Pu (α, 294 K) by measurement -> density 19.814 g/cm³
Rh (Fm-3m, fcc, 293 K) by measurement -> density 12.42 g/cm³